Measured properties

- Y (298 K): heat capacity (lab-measured) 26.52 J/(mol K)
- K2Al6(OH)12(SO4)4 (alunite, 298.15 K): heat capacity (lab-measured) 745.17 J/(mol K)
- C (diamond, type IIa, 300 K): heat capacity (lab-measured) 6.08 J/(mol K)
- Bi: heat capacity (lab-measured) 25.58 J/(mol K)
- PuSe (298 K): heat capacity (lab-measured) 59.7 J/(mol K)
- Sn (α (grey tin), cubic, 298 K): heat capacity (lab-measured) 25.8 J/(mol K)
- Na (298 K): heat capacity (lab-measured) 28.12 J/(mol K)
- Si3N4 (ceramic, 300 K): heat capacity (lab-measured) 91 J/(mol K)
- Ta (Im-3m, bcc, 298 K): heat capacity (lab-measured) 25.36 J/(mol K)
- Zn (hexagonal): heat capacity (lab-measured) 25.47 J/(mol K)
- BP (300 K): heat capacity (lab-measured) 29.6 J/(mol K)
- BN (ceramic, hot-pressed): heat capacity (lab-measured) 19.4 J/(mol K)
- V (Im-3m, bcc, 273 to 373 K): heat capacity (lab-measured) 24.62 J/(mol K)
- Co2B (298 K): heat capacity (lab-measured) 58.98 J/(mol K)
- Zr: heat capacity (lab-measured) 24.1 J/(mol K)
- KHS (298 K): heat capacity (lab-measured) 75.3 J/(mol K)
- Y3Al5O12 (Ia-3d, garnet, 298 K): heat capacity (lab-measured) 348 J/(mol K)
- H2O (ice, 273 K): heat capacity (lab-measured) 36.9 J/(mol K)
- Be3N2 (298 K): heat capacity (lab-measured) 69.04 J/(mol K)
- K4Fe(CN)6 (273 K): heat capacity (lab-measured) 320 J/(mol K)
- ThO2 (298.15 K): heat capacity (lab-measured) 61.74 J/(mol K)
- ZnCl2: heat capacity (lab-measured) 77.67 J/(mol K)
- Tl (mean over range, 273 to 373 K): heat capacity (lab-measured) 26.6 J/(mol K)
- FeAsO4 (298 K): heat capacity (lab-measured) 117.05 J/(mol K)